MnS2 (Pa-3, hauerite, measured directly, natural mineral) by measurement -> density 3.463 g/cm³
CsSnCl3 (P21/c, monoclinic) by measurement -> density 3.46 g/cm³
TeF6 (cubic, 233 K) by measurement -> density 3.16 g/cm³
NaReO4 by measurement -> density 5.24 g/cm³
K2PdO2 (Immm, X-ray density) by measurement -> density 4.436 g/cm³
Be3Al2Si6O18 (beryl, natural emerald, Cr-bearing, from specific gravity) by measurement -> density 2.71 g/cm³
Se (β) by measurement -> density 4.4 g/cm³
Sr (Fm-3m, fcc, 293 K) by measurement -> density 2.58 g/cm³
Ca3(PO4)2 (whitlockite, natural crystal, minor Fe, Mg, Mn for Ca) by measurement -> density 3.12 g/cm³
SrSiO3 (hexagonal Sr3Si3O9) by measurement -> density 3.65 g/cm³
Pb5(VO4)3Cl (vanadinite) by measurement -> density 6.8 g/cm³
SrSO4 (Pnma, celestite, calculated from X-ray cell) by measurement -> density 3.971 g/cm³
Ge (printed as specific gravity) by measurement -> density 5.32 g/cm³
CaO (lime) by measurement -> density 3.38 g/cm³
Sm2PbSe4 (α, cubic, experimental) by measurement -> density 7.75 g/cm³
Bi2Mo3O12 (α, monoclinic) by measurement -> density 6.14 g/cm³
CdAl2S4 (Fd-3m, spinel, phase made at high pressure) by measurement -> density 3.65 g/cm³
CuTlSe2 (I-42d, chalcopyrite, low-temperature form) by measurement -> density 7.11 g/cm³
C (Fd-3m, diamond, theoretical (X-ray) density) by measurement -> density 3.515 g/cm³
Nd2Si2O7 (P21/c, powder, type G (pseudo-orthorhombic, P21/n)) by measurement -> density 5.04 g/cm³
U (alpha, calculated from X-ray cell, 298 K) by measurement -> density 19.04 g/cm³
KYbO2 (R-3m, powder, α-NaFeO2 type, directly measured, not X-ray density) by measurement -> density 6.54 g/cm³
EuTiO3 (perovskite type) by measurement -> density 6.952 g/cm³
Pb0.924La0.076Zr0.7Ti0.3O3 (ceramic) by measurement -> density 7.8 g/cm³